formula, source, ordered moment [μB]
"FePt3 (Pm-3m, for Fe)", measured, 3.3
"Nd0.4Y0.6MnO3 (powder, amplitude of incommensurate spin density wave, sample contains impurities, for Mn, along b, 2 K)", measured, 4.2
"DyAlO3 (orthorhombic perovskite, for Dy)", measured, 9.2
"ThMn2Si2 (approximate, common to the compound series, for Mn, 80 K)", measured, 1.8
"Ni3Mn (Pm-3m, Cu3Au type, long-range order parameter 0.74, for Ni, 0 K)", measured, 0.47
"Y3Co11B4 (Co 3g site, error 0.2, for Co, 2 K)", measured, 0.1
"TmCrO3 (Pnma, for Cr, 4.2 K)", measured, 2.58
"MnS (β, cubic, for Mn, 4.7 K)", measured, 5
Ca0.85Sr0.15CuO2 (for Cu), measured, 0.51
"La2CuO4 (strongly dependent on oxygen content, for Cu)", measured, 0.35
"YBa2Cu3O6 (P4/mmm, Cu2+ site only, for Cu)", measured, 0.6
"YFe11TiN0.5 (I4/mmm, ThMn12 type, 8j site, for Fe)", measured, 2.8
"Mn (α, site II, noncollinear antiferromagnetic state, Freeman-Watson form factor, for Mn)", measured, 1.83
"NaFeAs (approximate value, collinear antiferromagnetic state, for Fe)", measured, 0.32
La2CoO4 (for Co), measured, 2.9
CeRh2Si2 (for Ce), measured, 1.38
"Nd2CuO4 (tetragonal, well below Neel temperature, for Cu)", measured, 0.46
"NiO (rhombohedral, for Ni)", measured, 2
"URu2Si2 (approximate, small-moment phase with hidden order, for U, along c)", measured, 0.03
"UGeS (for U, along c, 4 K)", measured, 1.26
"PrBa2Cu3O6.97 (for Cu, 25 K)", measured, 0.62
"Yb2O2S (P-3m1, for Yb, 1.5 K)", measured, 1.66
"CeCuSi (P63/mmc, Ni2In type, for Ce, in the basal plane)", measured, 1.25
"Er3Ga5O12 (Ia-3d, garnet, for Er)", measured, 5.9